Reported measurements

Na2Al2Si3O10(H2O)2 (natrolite, 298.15 K) | measured | heat capacity 359.23 J/(mol K)
TlBr (cubic) | measured | heat capacity 50.54 J/(mol K)
BaCl2(H2O)2 (P21/c, 298 K) | measured | heat capacity 155.2 J/(mol K)
Mn (α-Mn, 298 K) | measured | heat capacity 26.28 J/(mol K)